| Compound | $E_g$ (eV) |
|---|---|
| CeCoIn5 | 0 |
| CeInCu2 | 0 |